When Ag0.508Au0.492 (for Au, 1033 to 1243 K) is measured, the activation energy of diffusion is 184.5 kJ/mol.
Researchers measured Ti (for C) and found that its activation energy of diffusion is 182 kJ/mol.
When Ag (Fm-3m, fcc, for Ag) is measured, the activation energy of diffusion is 185.6 kJ/mol.
Researchers measured Ag0.953In0.047 (for In, 773 to 1173 K) and found that its activation energy of diffusion is 168.7 kJ/mol.
Researchers measured ThO2 (low-temperature regime, for O, 1118 to 1473 K) and found that its activation energy of diffusion is 73.6 kJ/mol.
When Fe0.9087Cr0.0913 (polycrystal, α, ferromagnetic, for Fe) is measured, the activation energy of diffusion is 230.7 kJ/mol.
Researchers measured Fe (Fm-3m, γ, for N) and found that its activation energy of diffusion is 144 kJ/mol.
When Zr (α, for H, 873 to 1087 K) is measured, the activation energy of diffusion is 48.5 kJ/mol.
When Fe0.778Cr0.222 (for Fe, 1273 to 1473 K) is measured, the activation energy of diffusion is 218.6 kJ/mol.
Researchers measured Fe (Im-3m, α, interstitial solute, for C) and found that its activation energy of diffusion is 85.4 kJ/mol.
When Cu0.992Sb0.008 (polycrystal, for Cu, 1005 to 1145 K) is measured, the activation energy of diffusion is 200 kJ/mol.
Researchers measured Ag0.989Tl0.011 (polycrystal, for Ag, 913 to 1073 K) and found that its activation energy of diffusion is 182.1 kJ/mol.
Researchers measured Ag0.992Sn0.008 (for Ag, 893 to 1073 K) and found that its activation energy of diffusion is 168.3 kJ/mol.
Researchers measured Be (polycrystal, at 0.05 wt% Fe, for Fe, 1073 to 1373 K) and found that its activation energy of diffusion is 221.9 kJ/mol.
Researchers measured Pd (for H, 322 to 449 K) and found that its activation energy of diffusion is 22.02 kJ/mol.
Researchers measured Fe (Im-3m, bcc, for Fe) and found that its activation energy of diffusion is 288.8 kJ/mol.